{"formula": "Ge (relatively pure p-type, 300 K)", "source": "lab-measured", "hole mobility [cm²/(V s)]": 1950}